Laboratory data

When SiO2 (quartz, 500 g load) is measured, the Knoop hardness is 740 kgf/mm².
Researchers measured SiC (typical value) and found that its Knoop hardness is 2585 kgf/mm².
Researchers measured UN (unirradiated, fused and annealed, 140 g load, 298 K) and found that its Knoop hardness is 677 kgf/mm².
Researchers measured BP and found that its Knoop hardness is 3600 kgf/mm².
Researchers measured InP (cubic) and found that its Knoop hardness is 430 kgf/mm².
When SiC (ceramic, density 3.17 g/cm3) is measured, the Knoop hardness is 2500 kgf/mm².
When TiC (100 g load) is measured, the Knoop hardness is 2470 kgf/mm².
When Hg0.25Cd0.75Te (zincblende) is measured, the Knoop hardness is 70 kgf/mm².
Researchers measured PbF2 (Fm-3m, β) and found that its Knoop hardness is 200 kgf/mm².
Researchers measured Sc (P63/mmc, α, hcp) and found that its Knoop hardness is 50 kgf/mm².
When Al (Fm-3m, (001) face, fcc, along [110]) is measured, the Knoop hardness is 18 kgf/mm².
When Nb0.6Ti0.4 (annealed, aged at 400 C) is measured, the Knoop hardness is 330 kgf/mm².
When NaCl ((100) face, rock salt) is measured, the Knoop hardness is 18.2 kgf/mm².
Researchers measured ZnSe (polycrystal, CVD, 100 g load) and found that its Knoop hardness is 105 kgf/mm².
When ZrC (cubic) is measured, the Knoop hardness is 3000 kgf/mm².
When Ti ((10-10) face, α, 100 g load, long axis of indenter parallel to c, crystal A) is measured, the Knoop hardness is 30.9 kgf/mm².